Values from experiment

- Sb (100 K): linear thermal expansion coefficient (measured) 9.3 10⁻⁶/K
- Mn3Ag0.2Ni0.8N (antiperovskite, negative expansion at magnetic transition, 240 to 280 K): linear thermal expansion coefficient (measured) -26 10⁻⁶/K
- Bi2Sr2CaCu2O8 (along b, 293 K): linear thermal expansion coefficient (measured) 11 10⁻⁶/K
- KCl (Fm-3m, NaCl type): linear thermal expansion coefficient (measured) 36 10⁻⁶/K
- YbF3: linear thermal expansion coefficient (measured) 16.3 10⁻⁶/K
- NiTi (martensite, typical value for wire): linear thermal expansion coefficient (measured) 6.6 10⁻⁶/K
- BP (800 K): linear thermal expansion coefficient (measured) 6.2 10⁻⁶/K
- Pd (fcc): linear thermal expansion coefficient (measured) 11.6 10⁻⁶/K